Reported measurements

Measurements on GaAs (approximate absorption onset, direct, optical absorption, 294 K) yield an optical gap of 1.42 eV.
By experiment, one obtains for La14V6CuO36.5 (polycrystal, diffuse reflectance, 298 K) an optical gap of 2.9 eV.
By experiment, one obtains for TiO2 (Pbca, brookite) an optical gap of 3.35 eV.
Measurements on TiO2 (P42/mnm, rutile, main absorption edge, wavelength-modulated optical absorption, 1.6 K) yield an optical gap of 3.04 eV.